Measured properties

| formula | breakdown field [MV/cm], experimental |
|---|---|
| Ta2O5 (film, film with permittivity 26) | 4.2 |
| Al2O3 (R-3c, ceramic, corundum, 99.9% purity) | 0.15 |
| GaN (critical field) | 3.5 |
| InAs (F-43m, zincblende, approximate, 300 K) | 0.04 |
| AlN (film, sputtered below 100 C, unannealed) | 6.7 |
| Ge | 0.2 |
| GaAs (F-43m, zincblende, doping dependent, 300 K) | 0.35 |
| Ga2O3 (film, e-beam evaporated layer) | 3.6 |
| SiO2 (amorphous, film, thermally grown at 1000 C) | 11 |
| Al2O3 (film, 10 nm thick film, 298 K) | 8.3 |
| InP | 0.6 |
| BaTiO3 (typical value) | 0.05 |
| SiO2 (amorphous, film, reactively sputtered film, 0.1 um thick) | 3 |
| Al2O3 (R-3c, ceramic, α) | 0.15 |
| GaAs (cubic) | 0.4 |
| Ta2O5 (film, grown by anodic oxidation) | 3 |
| SiO2 (amorphous, film, TEOS-deposited film) | 10 |
| Al2O3 (ceramic, α, translucent, 0.9 wt% MgO) | 0.6 |
| BaTiO3 (representative value) | 0.075 |
| Si3N4 (amorphous, film, CVD film) | 10 |
| SiO2 (amorphous, film, thermal oxide grown on n-type 3C-SiC, 298 K) | 3 |
| SiO2 (amorphous, film, mean, rapid thermal oxide 1150 C 20 s, argon annealed 1100 C 60 s) | 10.3 |
| SiO2 (amorphous, quartz glass, transparent quartz glass, 293 K) | 0.44 |
| SiC (P63mc, 6H, along c, 298 K) | 3.2 |
| SiO2 (amorphous) | 7 |
| AlN (ceramic, technical insulator ceramic, not fully dense) | 0.15 |
| Si (donor doping 1e17 cm-3) | 0.6 |
| Pb0.97Y0.02((Zr0.6Sn0.4)0.925Ti0.075)O3 (film, 500 nm thick, on Pt/Si) | 1.3 |
| SiC (4H) | 2.5 |
| Ga2O3 (film) | 2.8 |
| AlN (ceramic) | 0.13 |
| MgO | 12 |